Task: give the experimental result for ZnTe (F-43m, zincblende, 4 K).
Answer: zone-centre TO phonon 22 meV

Q: What zone-centre TO phonon has been measured for RbBr?
A: 11 meV.